Laboratory data

La0.7Ca0.3MnO2.96 (film, low temperature, ferromagnetic metallic phase, Drude fit, approximate) by measurement -> plasma energy 1.5 eV
CsBi0.5C4 (α, stage 1, in the basal plane) by measurement -> plasma energy 2.5 eV
SrFe2As2 (low-frequency Drude component, above the spin density wave transition, approximate, in the basal plane) by measurement -> plasma energy 1.5 eV
La0.7Ca0.3MnO2.96 (film, Drude fit, ferromagnetic metallic phase, oxygen deficiency about 0.04, 20 K) by measurement -> plasma energy 1.5 eV